Measured properties

Researchers measured MoNi4 (ordered tetragonal) and found that its unit cell is a = 5.731 Å, c = 3.571 Å.